Experimental results

## CaS
Measured results
formation enthalpy: -104 kcal/mol